Measured properties

Experiment gives UNiSi2 (CeNiSi2 type) a unit cell of a = 4.016 Å, b = 16.014 Å, c = 4.016 Å.

Experiment gives Fe1.38Ni1.38Te2 (R3m, high-temperature rhombohedral (Fe,Ni)3Te2(h)) a unit cell of a = 3.978 Å, c = 20.54 Å.

Experiments find that SrGa2S4 (powder, orthorhombic, doped with 6 mol% Eu2+, main phase of multiphase sample) has a unit cell of a = 20.86 Å, b = 20.488 Å, c = 12.219 Å.

Experiment gives HoTi2Ga4 (I4/mmm, YbMo2Al4 type) a unit cell of a = 6.715 Å, c = 5.476 Å.